Experimental results

In the laboratory, NH4B5O6(OH)4 (at 589 nm, larderellite) shows a refractive index of 1.5.
According to lab measurements, KAl2(AlSi3O10)(OH)2 (at 589 nm, muscovite, natural rose-muscovite, minor Li, Rb, F, greatest principal value) has a refractive index of 1.6.
In the laboratory, Al (at 1240 nm) shows a refractive index of 1.2.
According to lab measurements, Tl3AsSe3 (along c) has a refractive index of 3.2.